When Ti8O15 (average per Ti atom, above the transition up to 500 K, temperature-independent term subtracted, for Ti) is measured, the effective paramagnetic moment is 0.494 μB.